Laboratory data

Q: What heat capacity has been measured for NaN3 (298 K)?
A: 80 J/(mol K).

Q: What heat capacity has been measured for MgB4 (corrected for impurities, 299.53 K)?
A: 70.35 J/(mol K).

Q: What heat capacity has been measured for Os (298.15 K)?
A: 24.69 J/(mol K).

Q: What heat capacity has been measured for Co (mean over temperature range, 288 to 373 K)?
A: 25.4 J/(mol K).

Task: give the experimental result for Cs2U4O12 (298.15 K).
Answer: heat capacity 384 J/(mol K)

Q: What heat capacity has been measured for Sn (298 K)?
A: 27.7 J/(mol K).

Q: What heat capacity has been measured for Na2SiO3 (298 K)?
A: 111.8 J/(mol K).

Task: give the experimental result for SbI3 (298 K).
Answer: heat capacity 97.57 J/(mol K)

Task: give the experimental result for NaNO3.
Answer: heat capacity 99.5 J/(mol K)

Q: What heat capacity has been measured for Se (293 K)?
A: 26.5 J/(mol K).

Q: What heat capacity has been measured for RuO2?
A: 52.69 J/(mol K).

Task: give the experimental result for Fe (mean specific heat).
Answer: heat capacity 25.1 J/(mol K)

Task: give the experimental result for FeAl2O4 (Fd-3m, spinel, 298.16 K).
Answer: heat capacity 123.5 J/(mol K)

Q: What heat capacity has been measured for La (298 K)?
A: 27.3 J/(mol K).

Task: give the experimental result for FeCl2 (298 K).
Answer: heat capacity 76.7 J/(mol K)

Task: give the experimental result for SiO2 (amorphous, fused silica, 298 K).
Answer: heat capacity 44.1 J/(mol K)

Q: What heat capacity has been measured for Li2SiO3 (298 K)?
A: 100.6 J/(mol K).

Q: What heat capacity has been measured for Ni?
A: 26.5 J/(mol K).

Q: What heat capacity has been measured for Zr?
A: 26.64 J/(mol K).

Task: give the experimental result for NiFe2O4 (298 K).
Answer: heat capacity 146 J/(mol K)

Task: give the experimental result for KCl (300 K).
Answer: heat capacity 51.4 J/(mol K)

Q: What heat capacity has been measured for Na (Im-3m, bcc, 298 K)?
A: 28.24 J/(mol K).

Q: What heat capacity has been measured for Na0.04Ca0.96Al1.96Si2.04O8 (anorthite, 273 K)?
A: 194 J/(mol K).

Q: What heat capacity has been measured for MnS (Fm-3m, alabandite (B1), 298 K)?
A: 50 J/(mol K).

Task: give the experimental result for S (monoclinic, 293 K).
Answer: heat capacity 23.4 J/(mol K)

Task: give the experimental result for V5Si3 (298 K).
Answer: heat capacity 204.44 J/(mol K)

Q: What heat capacity has been measured for NbC0.81 (Fm-3m, B1, disordered carbon vacancies, 300 K)?
A: 33.35 J/(mol K).

Q: What heat capacity has been measured for I2 (Cmce, A14 (orthorhombic), 298 K)?
A: 54.44 J/(mol K).

Task: give the experimental result for MgO (mean over range, 273 to 373 K).
Answer: heat capacity 37.4 J/(mol K)

Task: give the experimental result for Na0.89Ca0.11Al1.11Si2.89O8 (oligoclase, 295 K).
Answer: heat capacity 220 J/(mol K)

Task: give the experimental result for Ce.
Answer: heat capacity 26.3 J/(mol K)

Q: What heat capacity has been measured for YLiF4 (I41/a, scheelite, 300 K)?
A: 136 J/(mol K).